Reported measurements

CaSO4(H2O)2 (C2/c, gypsum, 298 K) by measurement -> density 2.317 g/cm³
V2O3 (295.2 K) by measurement -> density 4.843 g/cm³